Ni (99% purity, 200 K) | experimental | thermal conductivity 80 W/(m K)
Ti0.95Hf0.05NiSn (F-43m, half-Heusler, lattice part, as cast, electronic part subtracted by Wiedemann-Franz, 298 K) | experimental | thermal conductivity 5.2 W/(m K)
Mg (mean over 0-100 C, 273 to 373 K) | experimental | thermal conductivity 155.5 W/(m K)
MoSi2 (ceramic, about 93% dense, 1700 K) | experimental | thermal conductivity 11 W/(m K)
Y3Al5O12 (doped with 1.1 at.% Nd) | experimental | thermal conductivity 13 W/(m K)
Al2O3 (ceramic, 99.6% alumina, grain size below 1.2 um, 293 K) | experimental | thermal conductivity 34.7 W/(m K)
SiC (1373 K) | experimental | thermal conductivity 13 W/(m K)
Tl2SnTe5 (lattice part, approximate) | experimental | thermal conductivity 0.5 W/(m K)
MgO (cubic) | experimental | thermal conductivity 30 W/(m K)
SiC (298 K) | experimental | thermal conductivity 89.87 W/(m K)
PbF2 (Fm-3m) | experimental | thermal conductivity 3.15 W/(m K)
NH3 (solid, at the triple point, 195.4 K) | experimental | thermal conductivity 0.86 W/(m K)
Ti1.031S2 (polycrystal, lattice part, textured polycrystal, in the basal plane, 660 K) | experimental | thermal conductivity 1.5 W/(m K)
Ne (Fm-3m, fcc, 20 K) | experimental | thermal conductivity 0.4 W/(m K)
TiB2 (ceramic, hot-pressed at 1700 °C, no additive, 473 K) | experimental | thermal conductivity 68.7 W/(m K)
Bi2Te3 (lattice part, p-type) | experimental | thermal conductivity 1.5 W/(m K)
Se (in the basal plane, 150 K) | experimental | thermal conductivity 2.2 W/(m K)
Ni0.889Cr0.111 (473 K) | experimental | thermal conductivity 20.934 W/(m K)
Mo2C (hexagonal densely packed) | experimental | thermal conductivity 31.8 W/(m K)
TiO2 (ceramic, 2% porosity, 800 K) | experimental | thermal conductivity 3.94 W/(m K)
Ag (293 K) | experimental | thermal conductivity 408 W/(m K)
Mg (polycrystal, 100 K) | experimental | thermal conductivity 170 W/(m K)
Al2O3 (ceramic, 99.5% Al2O3 ceramic, 298 K) | experimental | thermal conductivity 31.4 W/(m K)
C (graphite, thermal pyrolytic graphite, along c) | experimental | thermal conductivity 10 W/(m K)